Experimental results

formula	bond length (experimental) [Å]
YNi2 (Fd-3m, C15 Laves, for Ni-Ni)	2.54
PbCa2Si3O9 (mean Si-O distance in the silicate tetrahedra, for Si-O)	1.641
CaPO3F(H2O)2 (one of three inequivalent P-O bonds, for P-O)	1.506
CuYO2 (R-3m, delafossite, for Cu-O)	1.827